- CrO2 (film, K1, 200 nm epitaxial film on TiO2, strained, 298 K): magnetic anisotropy constant (measured) 0.019 MJ/m³
- Co (hcp, K1, 298 K): magnetic anisotropy constant (measured) 0.41 MJ/m³
- Ni0.25Fe2.75O4 (K1, 88 K): magnetic anisotropy constant (measured) 0.0143 MJ/m³
- Gd26Fe74 (amorphous, film, uniaxial constant Ku): magnetic anisotropy constant (measured) 0.025 MJ/m³